Laboratory data

| formula | bond length [Å], experimental |
|---|---|
| C60 (fcc, C=C double bond within molecule, for C-C) | 1.4 |